Reported measurements

compound, source, density [g/cm³]
Fe0.91O (wustite), measured, 5.613